In the laboratory, As2S3 (at 671 nm, orpiment, Li light, middle principal value) shows a refractive index of 2.81.
According to lab measurements, HgS (at 671 nm, cinnabar, in the basal plane) has a refractive index of 2.816.
In the laboratory, Al2O3 (amorphous, at 103.3 nm) shows a refractive index of 1.87.
In the laboratory, Mg2B6O11(H2O)15 (at 589 nm, inderite, middle principal value) shows a refractive index of 1.491.
According to lab measurements, InP (at 310 nm, 740 K) has a refractive index of 3.2908.
According to lab measurements, Ag2S2O6(H2O)2 (at 656 nm, orthorhombic, middle principal value) has a refractive index of 1.6573.
In the laboratory, MgKH(CO3)2(H2O)4 (at 589 nm, triclinic, middle principal value) shows a refractive index of 1.51.
In the laboratory, Na4Zr2(SiO4)3 (at 589 nm, hexagonal, in the basal plane) shows a refractive index of 1.715.
In the laboratory, CaTiO3 (P21/m, at 589 nm, perovskite, monoclinic cell, middle principal value) shows a refractive index of 2.33.
In the laboratory, As2S3 (amorphous, at 5300 nm) shows a refractive index of 2.41.
In the laboratory, Al2TiO5 (at 589 nm, orthorhombic, greatest principal value) shows a refractive index of 2.06.
In the laboratory, LiGaO2 (at 500 nm, middle principal value) shows a refractive index of 1.7768.
According to lab measurements, Mg3B7O13Cl (at 589 nm, boracite, orthorhombic, greatest principal value) has a refractive index of 1.673.
According to lab measurements, BaSO4 (at 589 nm, single value) has a refractive index of 1.64.
In the laboratory, Na0.482Ca0.518Al1.518Si2.482O8 (at 589 nm, plagioclase (labradorite), low-temperature, least principal value) shows a refractive index of 1.5547.
According to lab measurements, LiNbO3 (at 3390 nm, trigonal (3m), along c) has a refractive index of 2.081.
According to lab measurements, NaBe4SbO7 (P63mc, at 486 nm, swedenborgite, in the basal plane) has a refractive index of 1.7822.
In the laboratory, Si3N4 (amorphous, film, sputtered) shows a refractive index of 2.
In the laboratory, Cu0.735Ni0.265 (at 589.3 nm, composition converted from 25 wt% Ni) shows a refractive index of 1.55.
According to lab measurements, Ca2B6O11(H2O)13 (at 589 nm, inyoite, synthetic, greatest principal value) has a refractive index of 1.518.
In the laboratory, La(OH)3 (at 589 nm, least principal value) shows a refractive index of 1.74.
In the laboratory, Fe2(SO4)2O(H2O)7 (P-1, at 589 nm, amarantite, least principal value) shows a refractive index of 1.516.
In the laboratory, CsDy(SO4)2(H2O)4 (P21/c, at 665 nm, middle principal value) shows a refractive index of 1.542.
In the laboratory, Gd2(MoO4)3 (at 632.8 nm, greatest principal value) shows a refractive index of 1.8915.
According to lab measurements, SiO2 (at 527 nm, quartz, in the basal plane) has a refractive index of 1.5472.
According to lab measurements, InP (at 10600 nm, 298 K) has a refractive index of 3.
In the laboratory, K2SO4 (at 656 nm, orthorhombic, least principal value) shows a refractive index of 1.4911.
According to lab measurements, KHCO3 (at 589 nm, kalicinite, least principal value) has a refractive index of 1.38.
According to lab measurements, Na0.2Ca0.8Al1.8Si2.2O8 (at 589 nm, low plagioclase (bytownite), greatest principal value) has a refractive index of 1.5778.
In the laboratory, La2(CO3)3(H2O)8 (at 589 nm, lanthanite, middle principal value) shows a refractive index of 1.587.
According to lab measurements, SiO2 (amorphous, at 587.6 nm, fused silica Corning 7940) has a refractive index of 1.4584.
In the laboratory, Ba2NaNb5O15 (at 633 nm, mm2, along b) shows a refractive index of 2.3205.